Reported measurements

InSb (for Cu, 623 to 773 K) was studied experimentally, and its activation energy of diffusion equals 1.1 eV.

As measured, Al (Fm-3m, fcc, self-diffusion, sum of vacancy formation and migration energies, for Al) is found to have an activation energy of diffusion of 1.4 eV.

Hg0.8Cd0.2Te (Hg overpressure, preannealed, interstitial mechanism, for Te, 673 to 773 K) was studied experimentally, and its activation energy of diffusion equals 2.1 eV.

Si (for P, 1173 to 1573 K) was studied experimentally, and its activation energy of diffusion equals 3.7 eV.